Reported measurements

| composition | diffusion prefactor D0 [cm²/s], experimental |
|---|---|
| Zr (β, for O, 1323 to 1473 K) | 0.98 |
| Si (neutral-vacancy component, for Ga) | 0.37 |